{"formula": "Au (for Hg)", "source": "experimental", "activation energy of diffusion [kcal/mol]": 37}
{"formula": "Ti (Im-3m, bcc, commercial Ti, purity 99.7%, for Ni, 1207 to 1508 K)", "source": "experimental", "activation energy of diffusion [kcal/mol]": 29.6}